Reported measurements

## K2Fe2B2P4O16(OH)2 (triclinic)
Measured results
unit cell: a = 5.167 Å, b = 8.089 Å, c = 8.34 Å

## SnSSe
Measured results
unit cell: c = 6.048 Å

## Cu3Tl2P8O24 (Cu3(NH4)2P8O24 type)
Measured results
unit cell: a = 9.862 Å, b = 7.922 Å, c = 7.273 Å

## Ni50Mn26.3Ga23.7 (10M martensite)
Measured results
unit cell: a = 4.2 Å, b = 5.5 Å, c = 21 Å